Measured properties

## Th2S3 (Pnma, Sb2S3 type, theoretical density from lattice parameters)
Experimental results
density: 7.87 g/cm³